Measurements on MgO (for O) yield an activation energy of diffusion of 2.71 eV.
Measurements on Nb (tritium, dilute, for T) yield an activation energy of diffusion of 0.135 eV.